Ag2GeTe3
Bandgap: 0.25 eV

Hg5In2Te8
Bandgap: 0.7 eV

Ba3GeTeS4
Bandgap: 2.5 eV

Cu2Te
Bandgap: 1.04 eV